Laboratory data

[measured] GdAs (Fm-3m, NaCl type, for Gd): effective paramagnetic moment = 8.2 μB
[measured] Nd (dhcp, for Nd): effective paramagnetic moment = 3.3 μB
[measured] YFe2 (Fd-3m, MgCu2 type, from Curie constant, for Fe): effective paramagnetic moment = 3 μB
[measured] PrPdSn (Pnma, TiNiSi type, for Pr): effective paramagnetic moment = 3.6 μB
[measured] ErCuAl (Fe2P type, for Er): effective paramagnetic moment = 10 μB
[measured] GdCo4B (for Co): effective paramagnetic moment = 2.3 μB
[measured] TbMn6Sn6 (for Mn): effective paramagnetic moment = 3.6 μB
[measured] GdB4 (P4/mbm, UB4 type, for Gd): effective paramagnetic moment = 8 μB
[measured] UBi (Fm-3m, NaCl type, for U): effective paramagnetic moment = 4.1 μB
[measured] YbNiB4 (for Yb, in the basal plane): effective paramagnetic moment = 5.1 μB
[measured] Tm2Co3Si5 (for Tm): effective paramagnetic moment = 7.7 μB
[measured] NdOs4P12 (filled skutterudite, Curie-Weiss fit below 50 K, for Nd): effective paramagnetic moment = 2.3 μB
[measured] TmAl3 (for Tm): effective paramagnetic moment = 7.7 μB
[measured] HoAl (for Ho): effective paramagnetic moment = 11 μB
[measured] DyBa2Cu3O7 (oxygen deficiency delta unspecified; Curie-Weiss fit, for Dy): effective paramagnetic moment = 12 μB
[measured] K2RuCl6 (for Ru): effective paramagnetic moment = 3.1 μB